Experimental results

| composition | shear modulus [GPa], experimental |
|---|---|
| Co (polycrystal, hcp) | 82 |
| Cu (fcc) | 46 |
| MgO (along [100]) | 155 |
| CsI (polycrystal, cubic, polycrystal average from single-crystal data, 293 K) | 7.1 |